[measured] CdS (polaron mass, cyclotron mass for B perpendicular to c): electron mass = 0.18 m_e
[measured] PbTe (band edge, longitudinal, 4 K): electron mass = 0.24 m_e
[measured] Cd2SnO4 (film, 4.7e+19 carriers per cm³, degenerate n-type, varies with carrier density): electron mass = 0.11 m_e
[measured] Si (Fd-3m, diamond, density-of-states, 4 K): electron mass = 1.06 m_e
[measured] CdTe (zone-centre band edge, estimated for 0 K, 0 K): electron mass = 0.096 m_e
[measured] CdSnP2 (density-of-states): electron mass = 0.035 m_e
[measured] PbTe (density-of-states, at band edge, 77 K): electron mass = 0.12 m_e
[measured] Cd3(As0.7P0.3)2 (3e+18 carriers per cm³, density-of-states, at the Fermi level, not band bottom, 90 K): electron mass = 0.062 m_e
[measured] InSb (F-43m, zincblende, low temperature): electron mass = 0.0139 m_e
[measured] ZnO (polaron mass, magnetic field parallel to c, in the basal plane): electron mass = 0.3 m_e
[measured] KBr (Fm-3m, rock salt, band mass, not polaron mass): electron mass = 0.37 m_e
[measured] AlAs (F-43m, zincblende, X valley, longitudinal): electron mass = 0.97 m_e
[measured] InN (film, conduction band minimum, extrapolated to zero carrier density): electron mass = 0.07 m_e
[measured] Bi0.9Sb0.1 (1e+14 carriers per cm³, cyclotron mass at Fermi level, L-point ellipsoid axis, along C1): electron mass = 0.0019 m_e
[measured] CdSe (in the basal plane): electron mass = 0.13 m_e
[measured] InSb (n-type, approximate): electron mass = 0.013 m_e
[measured] Ge (Fd-3m, diamond, approximately density-of-states): electron mass = 0.22 m_e
[measured] Ge (Fd-3m, diamond, density-of-states mass, per valley): electron mass = 0.22 m_e
[measured] GaAs: electron mass = 0.069 m_e
[measured] SiC (F-43m, 3C, longitudinal): electron mass = 0.667 m_e
[measured] SiC (film, 3C, n-type, epitaxial on silicon, transverse): electron mass = 0.247 m_e
[measured] Si (Fd-3m, diamond, longitudinal, 4 K): electron mass = 0.9163 m_e
[measured] Si (density-of-states, including all equivalent valleys): electron mass = 1.063 m_e
[measured] Hg0.8025Cd0.1975Te (5.9e+15 carriers per cm³, n-type, degenerate, at the Fermi level, 4.2 K): electron mass = 0.0083 m_e